Laboratory data

| formula | unit cell, lab-measured |
|---|---|
| Sr(Ga0.5Re0.5)O3 (Fm-3m, (NH4)3FeF6 type) | a = 7.843 Å |
| Y0.3Pr0.7Ba2Cu3O7.13 | a = 3.828 Å, b = 3.876 Å, c = 11.63 Å |
| Yb3C (Fe4N type) | a = 4.993 Å |
| Y5Sn3 (P63/mcm, hexagonal, hP16) | a = 8.902 Å, c = 6.536 Å |
| SbI3 (R-3, BiI3 type) | a = 7.48 Å |
| CuSO4 (chalcocyanite) | a = 8.409 Å, b = 6.709 Å, c = 4.833 Å |
| CaCl2 (C35 type) | a = 6.22 Å, b = 6.42 Å, c = 4.15 Å |
| SiO2 (P6/mmm, dodecasil 1H, clathrasil framework containing guest molecules) | a = 13.783 Å, c = 11.19 Å |
| W2B5 (P63/mmc, D8h (W2B5 type)) | a = 2.98 Å, c = 13.87 Å |
| DyGaO3 (orthorhombic) | a = 5.282 Å, b = 5.534 Å, c = 7.556 Å |
| La0.2Sr0.8Al0.6Ta0.4O3 | a = 3.868 Å |
| Al4Ce (orthorhombic) | b = 13.002 Å |
| La1.061Fe4B4 (Fe-B sublattice subcell of composite structure, 298 K) | c = 3.86 Å |
| SmCo9Si4 (I4/mcm, powder, Ce2Ni17Si9 type) | a = 7.786 Å, c = 11.505 Å |
| Mg3B7O13Cl (boracite) | a = 8.54 Å, b = 8.54 Å, c = 12.07 Å |
| Pb(Zr0.52Ti0.48)O3 (R3m, powder, rhombohedral, nominal composition, hexagonal axes, coexisting with tetragonal phase, 298 K) | a = 5.751 Å, c = 14.126 Å |
| Na2Ta3S6 (P-6m2, powder, KTaS2 type) | a = 3.337 Å, c = 14.59 Å |
| PbTiS3 (monoclinic) | b = 5.82 Å |
| MnN (θ, tetragonally distorted rocksalt, 298 K) | a = 4.256 Å, c = 4.189 Å |
| KNbO3 (P4mm, phase II, tetragonal, 543 K) | a = 3.997 Å, c = 4.063 Å |
| Li0.67TaS2 (powder, α (2s-derived), alkali content x approximately 2/3) | a = 3.333 Å |
| Ni2(OH)3Cl (P-3m1, α, C6 type) | c = 5.36 Å |
| HfSiO4 (hafnon) | a = 6.572 Å, c = 5.963 Å |
| HfSnS3 (orthorhombic) | a = 9.139 Å, b = 3.694 Å, c = 13.875 Å |